ZrV2O7 (ceramic, UV-vis absorption, 298 K) was studied experimentally, and its optical gap equals 2.05 eV.
NiO (film, cubic, sol-gel film annealed at 600 C, optical absorption, 298 K) was studied experimentally, and its optical gap equals 3.6 eV.
Si0.52Ge0.48 (amorphous, film, hydrogenated (a-Si1-xGex:H)) was studied experimentally, and its optical gap equals 1.34 eV.
CuInSe2 (film, two-stage selenization, Cu:In:Se = 24.8:24.9:50.3, approximate, 298 K) was studied experimentally, and its optical gap equals 1.02 eV.
NiO (film, NiOx film, r.f. sputtered at room temperature, as-deposited, Tauc plot) was studied experimentally, and its optical gap equals 3.79 eV.
CdS (film, annealed at 200 °C) was studied experimentally, and its optical gap equals 2.44 eV.
Sb2S3 (Pnma, orthorhombic, unpolarized light, steep section of edge, optical absorption edge, 298 K) was studied experimentally, and its optical gap equals 1.63 eV.
As measured, Hf0.67Ti0.33O2 (amorphous, film, ALD film, direct allowed transition, optical transmittance) is found to have an optical gap of 3.93 eV.
As measured, TlBr (excitonic) is found to have an optical gap of 3.1 eV.
Si0.9H0.1 (amorphous, film, a-Si:H, about 10 at.% H, deposited at 300 C) was studied experimentally, and its optical gap equals 1.75 eV.
InSb (1e+19 carriers per cm³, degenerate n-type, Burstein-shifted absorption edge, optical absorption edge) was studied experimentally, and its optical gap equals 0.5 eV.
TiO2 (I41/amd, powder, anatase, indirect, Kubelka-Munk Tauc extrapolation, diffuse reflectance) was studied experimentally, and its optical gap equals 3.16 eV.
Pb0.5Sr0.5TiO3 (film) was studied experimentally, and its optical gap equals 3.55 eV.
PbS (bulk) was studied experimentally, and its optical gap equals 0.41 eV.
Ba0.7Sr0.3TiO3 (film, perovskite, direct allowed, [111]-oriented epitaxial film on MgO, 225 nm thick, transmission) was studied experimentally, and its optical gap equals 3.55 eV.
As measured, Sb2Se3 (film, film deposited at 450 C substrate temperature, transmission and reflection spectra) is found to have an optical gap of 1.21 eV.
As measured, YBa2Cu3O6 (charge-transfer gap, approximate) is found to have an optical gap of 1.7 eV.
As measured, CdTe (film, direct, polycrystalline slurry-coated film, Tauc plot from reflectance) is found to have an optical gap of 1.48 eV.
HfSe3 (P21/m, ZrSe3 type, diffuse reflectance spectroscopy) was studied experimentally, and its optical gap equals 1.02 eV.
KH2PO4 (approximate one-photon absorption edge) was studied experimentally, and its optical gap equals 7.0 eV.
CdS (film, cubic (zincblende), chemical bath deposited on glass, annealed in H2 at 400 C, optical transmission and reflection, 298 K) was studied experimentally, and its optical gap equals 2.36 eV.
Ga2O3 (β, light polarised parallel to [010], along [010]) was studied experimentally, and its optical gap equals 4.85 eV.
As measured, CdS (powder, hexagonal, calcined at 800 °C in He, UV-Vis diffuse reflectance) is found to have an optical gap of 2.18 eV.
Si (amorphous, film, hydrogenated a-Si:H, undoped, glow-discharge, annealed, photoconductivity spectroscopy, 298 K) was studied experimentally, and its optical gap equals 1.69 eV.
WO3 (film, sputtered polycrystalline film, UV-vis Tauc plot) was studied experimentally, and its optical gap equals 2.68 eV.
As measured, Si0.93C0.07 (amorphous, film, hydrogenated, plasma CVD film) is found to have an optical gap of 1.83 eV.
Bi4O5I2 (film, monoclinic, approximate, film of nanosheets about 25 nm thick, UV-vis Tauc plot, 298 K) was studied experimentally, and its optical gap equals 2.0 eV.
C (amorphous, film, tetrahedral amorphous carbon, approximate, up to 0.2 at.% N) was studied experimentally, and its optical gap equals 2.0 eV.
IrSe2 (Pnma, polycrystal, orthorhombic, p-type, approximate value) was studied experimentally, and its optical gap equals 1.0 eV.
As measured, Ca0.70Bi0.20MoO4 (ceramic, indirect, diffuse reflectance Tauc plot) is found to have an optical gap of 2.12 eV.
As measured, MgO (mostly optical data, may exceed electronic gap) is found to have an optical gap of 8.0 eV.
SnO2 (P42/mnm, film, rutile, 3 wt% Zn-doped, direct Tauc plot, sol-gel nanocrystalline film, UV-visible Tauc plot) was studied experimentally, and its optical gap equals 3.97 eV.